Reported measurements

formula	unit cell (measured)
Co (fcc, bulk)	a = 3.54 Å
Si (Ia-3, bc8)	a = 6.64 Å
CuCl2(H2O)2	a = 7.38 Å, b = 8.04 Å, c = 3.72 Å
NaAlSiO4 (low nepheline, 298 K)	a = 9.99 Å, c = 8.33 Å
CaAl0.5Nb0.5O3 (perovskite)	a = 5.38 Å, b = 5.42 Å, c = 7.63 Å
NaClO3 (powder, 460 K)	a = 6.62 Å
TbFe11Ti (I4/mmm, ThMn12 type)	a = 8.51 Å, c = 4.77 Å
Mo2.065S3 (monoclinic average subcell of twinned crystal, true symmetry triclinic, 110 K)	a = 6.08 Å, b = 3.2 Å, c = 8.62 Å
BiPt (P63/mmc, powder, NiAs type, 298 K)	a = 4.32 Å, c = 5.49 Å
ZrSe2 (P-3m1, CdI2 type)	a = 3.79 Å, c = 6.18 Å
IrSi3 (orthorhombic, C-centred)	a = 7.56 Å, b = 4.35 Å, c = 6.62 Å
EuSc2S4 (CaFe2O4 type)	a = 11.63 Å, b = 13.8 Å, c = 3.84 Å
Cu2Sb (P4/nmm, tetragonal)	a = 3.99 Å, c = 6.09 Å
ThB12 (cubic)	a = 7.61 Å
Bi2Sr2CaCu2O8 (Bi-2212, oxygen content O(8+x))	a = 5.41 Å, b = 5.41 Å, c = 30.81 Å
CoSb2 (C18)	a = 5.6 Å, b = 6.38 Å, c = 3.37 Å
AlPO4 (hexagonal, 923 K)	a = 5.03 Å, c = 11.05 Å
Sc3Si5 (AlB2 type, 298 K)	a = 3.65 Å, c = 3.88 Å
Ca (fcc)	a = 5.59 Å
BC5N (cubic, shock-synthesized)	a = 3.58 Å
Sb (gray)	a = 4.31 Å, c = 11.27 Å
Ni2MnGa (cubic austenite)	a = 5.82 Å
Zr (β, bcc)	a = 3.61 Å
Gd2(Fe0.99Mo0.01)17 (R-3m, powder, Th2Zn17 type)	a = 8.53 Å, c = 12.45 Å